As measured, CsBi4Te6 (monoclinic) is found to have a monoclinic angle β of 101.48 °.
As measured, Li2CO3 (zabuyelite) is found to have a monoclinic angle β of 114.6 °.
Ca2B4O4(OH)7Cl(H2O)7 (hydrochlorborite) was studied experimentally, and its monoclinic angle β equals 96.71 °.
As measured, Na8Sn2(Ge2S6)2 (monoclinic) is found to have a monoclinic angle β of 106.44 °.
As measured, H2Si2O5 (monoclinic, P2/c) is found to have a monoclinic angle β of 103.78 °.
LuCl3(H2O)6 (monoclinic) was studied experimentally, and its monoclinic angle β equals 93.65 °.
As measured, PtP2O7 (monoclinic) is found to have a monoclinic angle β of 111.37 °.
As measured, Ni(H2O)2B2P2O8(OH)2(H2O) (monoclinic) is found to have a monoclinic angle β of 90.3 °.
As measured, Pr10O18 (monoclinic) is found to have a monoclinic angle β of 125.2 °.
SiO2 (coesite) was studied experimentally, and its monoclinic angle β equals 120.36 °.
As measured, LaMo5O8 (powder) is found to have a monoclinic angle β of 109.08 °.